formula, source, diffusion coefficient [cm²/s]
"PbO (for O, 787 K)", measured, 4e-11
"Ti (Im-3m, β, for Ti, 1184.15 K)", measured, 3.84e-10
"La0.80Sr0.20MnO3 (oxygen tracer diffusion, for O, 1273 K)", measured, 6.6e-13
"TiN (for N, 1123 K)", measured, 3.95e-13
"Ti (β, approximate value, for V, 1198 K)", measured, 2e-10
"SiO2 (amorphous, film, for B, 1373 K)", measured, 5e-17
"Si (nitrogen ambient anneal, dislocated silicon, for C, 1173 K)", measured, 6e-14
"SrTiO3 (chemical diffusion coefficient of oxygen vacancies, nominally undoped, acceptors 1.1e18 cm-3, for O, 1273 K)", measured, 0.00015
"Fe (Fm-3m, γ, dilute solid solution, for Mo, 1373 K)", measured, 4e-11
"Si (for Ag, 1429 K)", measured, 5e-05
"AgBr (interdiffusion, about 5 mol% concentration difference, for Li, 573 K)", measured, 7.6e-08
"Fe (δ, at melting point, for Mn, 1809 K)", measured, 2.57e-07